{"formula": "TaOCl3 (298 K)", "source": "experimental", "standard entropy [J/(mol K)]": 177}
{"formula": "Ca2SiO4 (beta)", "source": "experimental", "standard entropy [J/(mol K)]": 128}
{"formula": "NaCl (halite, 298 K)", "source": "experimental", "standard entropy [J/(mol K)]": 72}
{"formula": "Yb2O3 (cubic, 298 K)", "source": "experimental", "standard entropy [J/(mol K)]": 133}
{"formula": "GaI3 (orthorhombic)", "source": "experimental", "standard entropy [J/(mol K)]": 209}
{"formula": "MnO (cubic, 298 K)", "source": "experimental", "standard entropy [J/(mol K)]": 60}
{"formula": "K2SO4 (298 K)", "source": "experimental", "standard entropy [J/(mol K)]": 176}
{"formula": "In (I4/mmm, tetragonal, In type, 298 K)", "source": "experimental", "standard entropy [J/(mol K)]": 58}
{"formula": "Fe3W2", "source": "experimental", "standard entropy [J/(mol K)]": 146}
{"formula": "Fe2O3 (trigonal)", "source": "experimental", "standard entropy [J/(mol K)]": 87}
{"formula": "Cs2O (298 K)", "source": "experimental", "standard entropy [J/(mol K)]": 147}
{"formula": "Mn (298 K)", "source": "experimental", "standard entropy [J/(mol K)]": 32}
{"formula": "Li2B4O7 (298 K)", "source": "experimental", "standard entropy [J/(mol K)]": 156}
{"formula": "ZnSO4 (orthorhombic)", "source": "experimental", "standard entropy [J/(mol K)]": 110}
{"formula": "Eu (298 K)", "source": "experimental", "standard entropy [J/(mol K)]": 78}
{"formula": "NH4Al(SO4)2(H2O)12 (tschermigite, 298 K)", "source": "experimental", "standard entropy [J/(mol K)]": 697}
{"formula": "VBr3 (298.15 K)", "source": "experimental", "standard entropy [J/(mol K)]": 142}
{"formula": "MgO (298.15 K)", "source": "experimental", "standard entropy [J/(mol K)]": 26}
{"formula": "Pd (298 K)", "source": "experimental", "standard entropy [J/(mol K)]": 38}
{"formula": "As2Se3 (P21/c, monoclinic, 298.15 K)", "source": "experimental", "standard entropy [J/(mol K)]": 195}
{"formula": "Si (298.15 K)", "source": "experimental", "standard entropy [J/(mol K)]": 18}
{"formula": "MnSi (cubic, 298 K)", "source": "experimental", "standard entropy [J/(mol K)]": 46}
{"formula": "BaZrO3 (cubic, 298 K)", "source": "experimental", "standard entropy [J/(mol K)]": 125}
{"formula": "Os (298.15 K)", "source": "experimental", "standard entropy [J/(mol K)]": 33}
{"formula": "Fe(OH)2 (P-3m1, C6 type, 298.15 K)", "source": "experimental", "standard entropy [J/(mol K)]": 88}
{"formula": "Be2C (298 K)", "source": "experimental", "standard entropy [J/(mol K)]": 16}
{"formula": "ZnSiAs2", "source": "experimental", "standard entropy [J/(mol K)]": 134}
{"formula": "Re (hcp, 298 K)", "source": "experimental", "standard entropy [J/(mol K)]": 37}
{"formula": "AgBr (298 K)", "source": "experimental", "standard entropy [J/(mol K)]": 107}
{"formula": "Li (cubic)", "source": "experimental", "standard entropy [J/(mol K)]": 29}
{"formula": "CaV2O6 (298 K)", "source": "experimental", "standard entropy [J/(mol K)]": 179}
{"formula": "C (P63/mmc, graphite, 298 K)", "source": "experimental", "standard entropy [J/(mol K)]": 5.7}